Experimental results

formula & method & defect level below the conduction band [eV] \\
\hline
GaN (donor, on N site, for O) & experiment & 0.03 \\
Ge (donor ionisation energy, for Sb) & experiment & 0.0098 \\